[measured] KAl3Si3O10(OH)2 (at 430.8 nm, muscovite, slow ray, thin mica sheet, in the basal plane): refractive index = 1.6
[measured] Na2Ca2(CO3)3 (Amm2, at 589 nm, shortite, least principal value): refractive index = 1.5
[measured] Cr (at 1880 nm, 298 K): refractive index = 4
[measured] GaSb (F-43m, at 1700 nm, zincblende, near band-gap wavelength): refractive index = 4
[measured] Y3Al5O12 (at 590 nm, 0.9% Nd-doped): refractive index = 1.8
[measured] CaF2 (at 10600 nm): refractive index = 1.3
[measured] Er2GeO5 (at 589 nm, least principal value): refractive index = 1.9
[measured] Ca3Fe2(SiO4)3 (at 589 nm, andradite garnet): refractive index = 1.9
[measured] K2(UO2)2(VO4)2(H2O)3 (P21/c, at 589 nm, carnotite, middle principal value): refractive index = 1.9
[measured] CaCO3 (Pnma, at 589 nm, aragonite, mean of principal indices): refractive index = 1.6
[measured] KH2PO4 (at 600 nm, absolute index, along c, 298 K): refractive index = 1.5
[measured] Al2O3 (film, at 550 nm, dip-coated film): refractive index = 1.6
[measured] Se (at 620 nm, in the basal plane): refractive index = 3.4
[measured] SiO2 (amorphous, at 1030 nm, fused silica): refractive index = 1.4
[measured] As2Se3 (amorphous, at 3000 nm, 298 K): refractive index = 2.8
[measured] KCl (at 2700 nm): refractive index = 1.5
[measured] KAlSiO4 (at 589 nm, kalsilite, natural crystal, about 95% K end-member, in the basal plane): refractive index = 1.5
[measured] CuO (long-wavelength limit, n infinity): refractive index = 2.5
[measured] Gd(BrO3)3(H2O)9 (at 589 nm, in the basal plane): refractive index = 1.6
[measured] CaCO3 (R-3c, at 532 nm, calcite, in the basal plane): refractive index = 1.7
[measured] Cu (at 633 nm): refractive index = 0.16
[measured] CaNi(CN)4(H2O)5 (at 646 nm, orthorhombic, least principal value): refractive index = 1.5
[measured] LiTaO3 (at 632.8 nm, congruent Li/Ta=0.946, along c): refractive index = 2.2
[measured] Na3AlF6 (at 589 nm, cryolite, anisotropic crystal): refractive index = 1.3
[measured] CsAl(SO4)2(H2O)12 (at 718 nm, alum, relative to air, 288 to 298 K): refractive index = 1.5
[measured] CoSO4(H2O)5 (at 589 nm, middle principal value): refractive index = 1.5
[measured] KAlSi3O8 (at 589 nm, microcline, greatest principal value): refractive index = 1.5
[measured] ZnSiAs2 (long-wavelength electronic limit, in the basal plane): refractive index = 3.2
[measured] CaSrV2O6(OH)2(H2O)3 (at 589 nm, delrioite, least principal value): refractive index = 1.8
[measured] Tl2Ni(SO4)2(H2O)6 (at 589 nm, middle principal value): refractive index = 1.6
[measured] PbF2 (at 10600 nm): refractive index = 1.6
[measured] ZnTe (at THz frequencies): refractive index = 3.2